Experimental results

As measured, CoSb3 (Im-3, skutterudite, incongruent, peritectic temperature) is found to have a melting point of 873 °C.